Measurements on Fe0.5Co0.5 (bcc, nominal 50% Co, annealed at 800 C) yield a resistivity of 7 μΩ cm.
Measurements on Cu (electrolytic tough pitch, annealed, 298 K) yield a resistivity of 1.72 μΩ cm.
Measurements on W (bulk) yield a resistivity of 5.6 μΩ cm.
Measurements on Al (film, approximate, typical thin film) yield a resistivity of 4 μΩ cm.
Measurements on PrB6 (powder, 298 K) yield a resistivity of 24 μΩ cm.
By experiment, one obtains for Ta (Im-3m, bcc, 298 K) a resistivity of 13.15 μΩ cm.
Measurements on Th (fcc, 300 K) yield a resistivity of 15 μΩ cm.
Measurements on Cu (polycrystal, vacuum-melted, soft-annealed, 293 K) yield a resistivity of 1.75 μΩ cm.
Measurements on Zr (Im-3m, bcc, 1600 K) yield a resistivity of 118 μΩ cm.
Measurements on W0.951Re0.049 (293 K) yield a resistivity of 11.6 μΩ cm.
Measurements on Pd (solid at melting point, 1825 K) yield a resistivity of 48 μΩ cm.
By experiment, one obtains for Ir (polycrystal, 1473.2 K) a resistivity of 33.5 μΩ cm.